As measured, Ta (543.2 K) is found to have a nanoindentation hardness of 0.91 GPa.
Ni (Fm-3m, γ (fcc), approximate, annealed diffusion couple) was studied experimentally, and its nanoindentation hardness equals 3.3 GPa.
YB6 (Pm-3m, CaB6 type) was studied experimentally, and its nanoindentation hardness equals 24.6 GPa.
Au (film, electrodeposit from sulfite bath with hardening additive, about 30 nm grains, nanopores, 298 K) was studied experimentally, and its nanoindentation hardness equals 2.2 GPa.